Laboratory data

| compound | piezoelectric coefficient d31 [pC/N], measured |
|---|---|
| BaTiO3 (298 K) | -34.7 |
| K0.562Na0.438Nb0.768Ta0.232O3 (perovskite, domain-engineered, poled along [001], 298 K) | -77 |
| Bi0.37Pb0.63Sc0.37Ti0.63O3 (ceramic, perovskite, nanostructured, about 80 nm grains, poled at 150 C with 4 kV/mm) | -14 |
| BaTiO3 (tetragonal, [111]-poled multidomain, 8 um domains, along [111], 298 K) | -159.2 |
| BaTiO3 (tetragonal, 31 resonator poled along [111]c, engineered domain configuration, graded domain size 3 to 8-9 um) | -243.2 |
| Pb0.85Ca0.09Sr0.06Ti0.94Fe0.06O3 (ceramic, poled at 6 kV/mm) | -9 |
| BaTiO3 (tetragonal, magnitude) | 33.4 |
| BaTiO3 (tetragonal, single-domain, [001]c oriented) | -33.4 |
| BaTiO3 (P4mm, tetragonal, [111]-poled engineered domains, 13.3 um domain size, along [111]) | -134.7 |
| BaTiO3 (effective, [111]-poled multidomain, 5.5 um domains, along [111], 298 K) | -230 |
| Ba2NaNb5O15 (293 K) | -6.8 |
| BaTiO3 (tetragonal, effective, [111]-poled multidomain, 40 um domains, along [111], 298 K) | -97.8 |
| BaTiO3 (293 K) | -37 |
| Pb0.988(Ti0.48Zr0.52)0.976Nb0.024O3 (ceramic, poled) | -171 |
| PbTiO3 | -26 |
| Ag3SbS3 (pyrargyrite) | -19.5 |
| Pb(Mg0.2367Nb0.4733Ti0.29)O3 | -1350 |
| ZnS (hexagonal, point group C6v) | -1.1 |
| BaTiO3 (tetragonal, effective, [111]-poled multidomain, 13.3 um domains, along [111], 298 K) | -134.7 |
| (Pb0.94Sr0.06)(Ti0.47Zr0.53)O3 (ceramic, perovskite, poled, 298 K) | -123 |
| Ba0.87Pb0.03Ca0.10TiO3 (ceramic, composition converted from mass percent) | -40 |
| Na0.5K0.5NbO3 (ceramic, poled ceramic) | -50 |
| PbZr0.384Ti0.416Zn0.0417Mn0.025Nb0.1333O3 (ceramic, magnitude only, sign not given; poled ceramic) | 130 |
| (Pb0.6Ba0.4)Nb2O6 (ceramic) | -90 |
| BaTiO3 (tetragonal, 298 K) | -34.7 |
| KB5O8(H2O)4 (orthorhombic) | -0.35 |
| LiNbO3 (trigonal, 298 K) | -1 |
| PbTiO3 | -7.4 |
| LiNbO3 | -0.87 |
| BaTiO3 (effective, [111]-poled multidomain, 20 um domains, along [111], 298 K) | -102.7 |
| BaTiO3 (ceramic, magnitude, sign not given; spark plasma sintered, annealed 1200 C, grain size 2.5 um, 5.95 g/cm3) | 51 |
| PbZr0.48Ti0.52O3 (film, magnitude only, sign not given; dc poled, morphotropic boundary composition) | 67 |